{"formula": "Fe3O4 (magnetite, octahedral Fe2.5+ site, in copper slag, for Fe)", "source": "measured", "hyperfine field [T]": 45}
{"formula": "Fe (Im-3m, powder, bcc, in milled PbS + Fe mixture, for Fe)", "source": "measured", "hyperfine field [T]": 33}
{"formula": "Fe2O3 (γ, A site, for Fe, 300 K)", "source": "measured", "hyperfine field [T]": 50}
{"formula": "BaFe10Mn2O19 (powder, hexaferrite, 12k site, component 1, for Fe, 300 K)", "source": "measured", "hyperfine field [T]": 41}
{"formula": "FeF2 (low-temperature saturation value, for Fe)", "source": "measured", "hyperfine field [T]": 33}
{"formula": "BaFe12O19 (P63/mmc, polycrystal, magnetoplumbite, 4f1 tetrahedral site, for Fe, 298 K)", "source": "measured", "hyperfine field [T]": 49}
{"formula": "Y2Co14B (16k1 site, for Co, 4.2 K)", "source": "measured", "hyperfine field [T]": 16}
{"formula": "Sr0.7Nd0.3Fe11.7Co0.3O19 (P63/mmc, powder, magnetoplumbite, 2a site, for Fe, 298 K)", "source": "measured", "hyperfine field [T]": 52}
{"formula": "Sr2Fe0.95Sc0.05ReO6 (double perovskite, mean of field distribution, Fe/Re site disorder, for Fe, 77 K)", "source": "measured", "hyperfine field [T]": 51}
{"formula": "Ni (at dilute Ta impurity nucleus in Ni host, from 181W/Ni source, for Ta, 298 K)", "source": "measured", "hyperfine field [T]": 9}
{"formula": "Fe7Se8 (C site, for Fe, 298 K)", "source": "measured", "hyperfine field [T]": 26}
{"formula": "MgFe2O4 (spinel, octahedral B site, for Fe)", "source": "measured", "hyperfine field [T]": 52}